Reported measurements

formula, source, unit cell
"In2S3 (cubic, small cubic cell, Z = 4/3)", measured, a = 5.37 Å
Ca4Pb6Si6O21Cl2 (nasonite), measured, "a = 10.08 Å, c = 13.27 Å"
"V5Si3 (P63/mcm, hexagonal, Mn5Si3 type, phase marked (C) in the table)", measured, "a = 7.135 Å, c = 4.842 Å"
"Hg(CN)2 (I-42d, tetragonal)", measured, "a = 9.68 Å, c = 8.9 Å"
"Pb4Fe3O8Cl (P4/mmm, hematophanite)", measured, "a = 3.91 Å, c = 15.287 Å"
"UB2 (P6/mmm, C32, B-rich)", measured, "a = 3.129 Å, c = 3.989 Å"
Ba0.8Eu0.2MgAl10O17 (hexagonal), measured, "a = 5.636 Å, c = 22.643 Å"
"NiSe1.275 (powder, monoclinic, distorted NiAs type, 293 K)", measured, "a = 6.206 Å, b = 3.635 Å"
"Sr2CrReO6 (I4/mmm, double perovskite)", measured, "a = 5.52 Å, c = 7.82 Å"
B4C, measured, "a = 5.599 Å, c = 12.075 Å"
"Ho4NiB13 (P4/mnc, 298 K)", measured, "a = 7.197 Å, c = 7.466 Å"
TiS3, measured, "b = 3.4 Å, c = 8.78 Å"
"Hg2Cl2 (calomel, tetragonal)", measured, "a = 4.45 Å, c = 10.89 Å"
"Ba(Li0.5Re0.5)O3 (Fm-3m, (NH4)3FeF6 type)", measured, a = 8.118 Å
Sr2Co2O5 (brownmillerite), measured, c = 5.47 Å
K2Mg(NH2)4 (orthorhombic), measured, "a = 7.01 Å, b = 7.45 Å, c = 26.01 Å"
"Ni3S2 (heazelwoodite, rhombohedral)", measured, "a = 5.746 Å, c = 7.134 Å"
KAlSi3O8 (adularia), measured, "b = 12.9 Å, c = 7.15 Å"
"AgPbSbS3 (freieslebenite, monoclinic)", measured, a = 7.53 Å
"PrCo4B (P6/mmm, CeCo4B type, 298 K)", measured, a = 5.118 Å
"RhSi (MnP type, high-temperature form)", measured, "a = 6.375 Å, b = 5.548 Å, c = 3.069 Å"
"PbCl2 (PbCl2 type, Pbnm setting)", measured, "a = 9.05 Å, b = 7.62 Å, c = 4.535 Å"
"ThCu2 (P6/mmm, C32)", measured, "a = 4.383 Å, c = 3.496 Å"
Rb4Sn4(NH3)2, measured, "a = 13.097 Å, b = 9.335 Å, c = 13.237 Å"
NdCaAlO4 (tetragonal), measured, "a = 3.685 Å, c = 12.12 Å"
"TaSe2 (R3m, 6R)", measured, a = 3.455 Å
K3TlCl6(H2O)2 (S3_1), measured, "a = 15.87 Å, c = 18.05 Å"
"Ca3SiO5 (T1, triclinic P-1 cell, Z = 18)", measured, "a = 11.67 Å, b = 14.24 Å, c = 13.72 Å"
"Ba0.96Sr0.04TiO3 (ceramic, tetragonal)", measured, "a = 3.988 Å, c = 4.009 Å"
"Ir0.46V0.54 (powder, orthorhombic, 293 K)", measured, "a = 5.797 Å, b = 6.762 Å, c = 2.805 Å"
"MnSe (Fm-3m, alpha, NaCl type)", measured, a = 5.461 Å
"RuTe2 (Pa-3, pyrite)", measured, a = 6.39 Å